Laboratory data

K (three times linear coefficient) | lab-measured | volume thermal expansion coefficient 249 10⁻⁶/K
SiO2 (quartz, above the alpha-beta transition, 1073 K) | lab-measured | volume thermal expansion coefficient -3 10⁻⁶/K
HgI2 (above the red-yellow transition at 127 C, 403 to 411.2 K) | lab-measured | volume thermal expansion coefficient 235 10⁻⁶/K
Te (298 K) | lab-measured | volume thermal expansion coefficient 50 10⁻⁶/K
Tm2O3 (Ia-3, Mn2O3 type, 293 K) | lab-measured | volume thermal expansion coefficient 20 10⁻⁶/K
RbI (mean over range printed as 0-79 C) | lab-measured | volume thermal expansion coefficient 119 10⁻⁶/K
K0.883Na0.093Ca0.024Al1.024Si2.976O8 (adularia, 300 K) | lab-measured | volume thermal expansion coefficient 11 10⁻⁶/K
Mg1.8Fe0.2SiO4 (Pnma, olivine, 1000 K) | lab-measured | volume thermal expansion coefficient 37 10⁻⁶/K
Na3KAl4Si4O16 (nepheline, 1073 K) | lab-measured | volume thermal expansion coefficient 72 10⁻⁶/K
Ga (273 to 303 K) | lab-measured | volume thermal expansion coefficient 55 10⁻⁶/K
Ca2Mg5Si8O22(OH)2 (tremolite, 298 K) | lab-measured | volume thermal expansion coefficient 31 10⁻⁶/K
Mg2SiO4 (1700 K) | lab-measured | volume thermal expansion coefficient 46 10⁻⁶/K
CaMoO4 | lab-measured | volume thermal expansion coefficient 27 10⁻⁶/K
Fe2SiO4 (Fd-3m, ahrensite, anhydrous, 298 K) | lab-measured | volume thermal expansion coefficient 26 10⁻⁶/K
RbCl (mean over range, 89 to 194 K) | lab-measured | volume thermal expansion coefficient 92 10⁻⁶/K
MnCO3 (rhodochrosite, 298 K) | lab-measured | volume thermal expansion coefficient 24 10⁻⁶/K